Task: give the experimental result for Te (enthalpy of atomization).
Answer: cohesive energy 197 kJ/mol

Q: What cohesive energy has been measured for Mg (standard enthalpy of sublimation)?
A: 150 kJ/mol.

Task: give the experimental result for Sr.
Answer: cohesive energy 162.8 kJ/mol

Task: give the experimental result for Pa (enthalpy of sublimation, 298 K).
Answer: cohesive energy 571 kJ/mol

Q: What cohesive energy has been measured for Rh (fcc, heat of atomization at 298 K, 298 K)?
A: 578 kJ/mol.

Task: give the experimental result for S (sublimation energy).
Answer: cohesive energy 277 kJ/mol

Q: What cohesive energy has been measured for B (R-3m, β-rhombohedral, sublimation enthalpy)?
A: 554 kJ/mol.

Task: give the experimental result for Sc (enthalpy of atomization).
Answer: cohesive energy 376 kJ/mol

Q: What cohesive energy has been measured for Sn (I41/amd, A5, enthalpy of sublimation at 298 K, 298 K)?
A: 301.2 kJ/mol.

Q: What cohesive energy has been measured for K (enthalpy of atomisation at 298.15 K, 298.15 K)?
A: 89.24 kJ/mol.

Q: What cohesive energy has been measured for Ge (enthalpy of atomization at 298.15 K, 298.15 K)?
A: 376.6 kJ/mol.

Task: give the experimental result for La (heat of sublimation).
Answer: cohesive energy 430.9 kJ/mol

Q: What cohesive energy has been measured for Th (enthalpy of atomization at 298 K, from standard state, 298 K)?
A: 575.3 kJ/mol.

Q: What cohesive energy has been measured for Ca (sublimation enthalpy)?
A: 176.6 kJ/mol.

Q: What cohesive energy has been measured for Ba (Im-3m, bcc, standard enthalpy of atomisation, 298 K)?
A: 180 kJ/mol.

Task: give the experimental result for Ca (standard sublimation enthalpy).
Answer: cohesive energy 178.2 kJ/mol

Q: What cohesive energy has been measured for Rh (sublimation enthalpy to monatomic gas at 298 K, 298 K)?
A: 556.9 kJ/mol.

Q: What cohesive energy has been measured for Pt (atomisation enthalpy at 298.15 K, 298.15 K)?
A: 565 kJ/mol.

Task: give the experimental result for Er (0 K).
Answer: cohesive energy 317 kJ/mol

Q: What cohesive energy has been measured for Ho (P63/mmc, A3)?
A: 302 kJ/mol.

Q: What cohesive energy has been measured for SiC?
A: 1250 kJ/mol.

Q: What cohesive energy has been measured for Fe (sublimation enthalpy at 298 K, 298 K)?
A: 416.3 kJ/mol.

Task: give the experimental result for Eu (enthalpy of atomisation at 298 K, 298 K).
Answer: cohesive energy 182 kJ/mol

Task: give the experimental result for S (enthalpy of atomisation).
Answer: cohesive energy 278.5 kJ/mol

Task: give the experimental result for Rb (Im-3m, bcc, standard enthalpy of atomization, 298 K).
Answer: cohesive energy 82 kJ/mol

Q: What cohesive energy has been measured for Mo (atomization enthalpy at 298 K, not 0 K, 298 K)?
A: 658.98 kJ/mol.

Q: What cohesive energy has been measured for Yb (enthalpy of atomisation at 298 K, 298 K)?
A: 151.9 kJ/mol.

Q: What cohesive energy has been measured for Hg2Cl2 (enthalpy of atomisation at 298.15 K, 298.15 K)?
A: 631.21 kJ/mol.

Q: What cohesive energy has been measured for C (atomization enthalpy at 25 C, 298 K)?
A: 716.7 kJ/mol.

Task: give the experimental result for Ca (atomisation enthalpy at 298 K, 298 K).
Answer: cohesive energy 178 kJ/mol

Task: give the experimental result for Li (sublimation enthalpy to atoms at 298 K, 298 K).
Answer: cohesive energy 161.5 kJ/mol

Q: What cohesive energy has been measured for Be (atomisation enthalpy from standard state)?
A: 324.3 kJ/mol.